{"formula": "Sb (grey (metallic))", "source": "experimental", "melting point [°C]": 631}
{"formula": "NbB2 (hexagonal)", "source": "experimental", "melting point [°C]": 3050}